Researchers measured Al (polycrystal, rolled) and found that its bulk modulus is 77 GPa.
Researchers measured NiO (Fm-3m, bunsenite, isothermal, 298 K) and found that its bulk modulus is 199 GPa.
When CuMn2O4 is measured, the bulk modulus is 198 GPa.
When PbMoO4 (I41/a, wulfenite, adiabatic, 298 K) is measured, the bulk modulus is 70.8 GPa.
When Fe (ε (hcp), high-pressure phase, extrapolated to zero pressure, derivative assumed 4) is measured, the bulk modulus is 208 GPa.
Researchers measured InSb (cubic) and found that its bulk modulus is 46 GPa.
When Ge (Fd-3m, diamond, adiabatic) is measured, the bulk modulus is 75 GPa.
Researchers measured NaClO3 (cubic, adiabatic, from single-crystal constants, 298 K) and found that its bulk modulus is 25.58 GPa.